formula & method & density [g/cm³] \\
\hline
AlN (reinforcement particles) & experiment & 3.26 \\
Si3N4 (amorphous, film, pyrolytic film deposited at 850 C, NH3/SiH4 = 100, measured N/Si 1.31) & experiment & 2.82 \\
SiO2 (amethyst (trigonal)) & experiment & 2.65 \\
ScAlO3 (perovskite) & experiment & 4.28 \\
Pb (Fm-3m, fcc, radiogenic lead from uranium ores, atomic weight 206.3) & experiment & 11.288 \\
Mg1.8Fe0.2SiO4 (Pnma, olivine, anhydrous, at STP) & experiment & 3.36 \\
Re2P & experiment & 16.4 \\
Ca11InSb9 (orthorhombic, calculated from X-ray cell) & experiment & 4.38 \\
KY(WO4)2 (C2/c, monoclinic, directly measured) & experiment & 6.53 \\
Te (hexagonal (trigonal symmetry), 298 K) & experiment & 6.24 \\
Cu6As (P63/mmc, algodonite, X-ray density) & experiment & 8.75 \\
Fe3O4 (Fd-3m, magnetite, given as specific gravity) & experiment & 5.2 \\